CdTe (direct gap, linear fit, optical absorption) was studied experimentally, and its temperature slope of the gap equals -0.41 meV/K.